Reported measurements

[lab-measured] Ir (at 5000 nm): reflectance = 94 %
[lab-measured] Rh (film, at 3000 nm, evaporated): reflectance = 92 %
[lab-measured] MnO (manganosite, in air): reflectance = 14 %
[lab-measured] Al (at 12000 nm, polished): reflectance = 96 %
[lab-measured] Pd6.5Ag0.5Pb4 (P3121, at 546 nm, norilskite, Ro, natural mineral, in the basal plane): reflectance = 57 %
[lab-measured] Ag (at 400 nm, polished, near-normal incidence): reflectance = 88 %
[lab-measured] Ag (film, at 1500 nm, freshly evaporated mirror coating, normal incidence): reflectance = 99 %
[lab-measured] InP (F-43m, at 619.9 nm, zincblende, calculated from measured n and k): reflectance = 32 %
[lab-measured] UO2 (Fm-3m, at 540 nm, uraninite): reflectance = 16 %
[lab-measured] Al2Mg3 (at 578 nm): reflectance = 85 %
[lab-measured] Cu26Fe4Ge4S32 (at 700 nm, germanite, natural mineral, polished section): reflectance = 25 %
[lab-measured] FeS2 (Pnnm, at 546 nm, marcasite, R1, minimum polarised reflectance, in air): reflectance = 49 %